{"formula": "Ta2Ge", "source": "experimental", "microindentation hardness [kgf/mm²]": 1640}
{"formula": "C (Fd-3m, film, diamond, polycrystalline film by chemical transport reaction)", "source": "experimental", "microindentation hardness [kgf/mm²]": 9500}
{"formula": "NbC (Fm-3m, B1, 50 g load)", "source": "experimental", "microindentation hardness [kgf/mm²]": 2400}
{"formula": "CrB2 (hexagonal)", "source": "experimental", "microindentation hardness [kgf/mm²]": 2100}